- CaF2 (polycrystal, cubic, isotropic average from single-crystal data, 293 K): bulk modulus (experimental) 88 GPa
- RbI (isothermal): bulk modulus (experimental) 10.532 GPa
- SiO2 (P42/mnm, stishovite, isothermal, K0' fitted as 5.7, diamond press, 298 K): bulk modulus (experimental) 335 GPa
- SmH3 (hcp, pressure derivative fixed at 4): bulk modulus (experimental) 70 GPa
- CaCO3 (R-3c, calcite, Reuss value from measured single-crystal elastic constants, 298 K): bulk modulus (experimental) 73.3 GPa
- MoSe2: bulk modulus (experimental) 45.7 GPa
- Re (P63/mmc, hcp, 298 K): bulk modulus (experimental) 350 GPa
- Cd (isothermal): bulk modulus (experimental) 44.8 GPa
- CeO2 (powder, high-pressure alpha-PbCl2 type, isothermal, zero-pressure value from 31-70 GPa data, derivative assumed 4): bulk modulus (experimental) 304 GPa
- Be (298 K): bulk modulus (experimental) 114.74 GPa
- TlBr (from single-crystal elastic constants, 700 K): bulk modulus (experimental) 15.4 GPa
- ZnS (sphalerite, adiabatic, from single-crystal constants, 298 K): bulk modulus (experimental) 77.1 GPa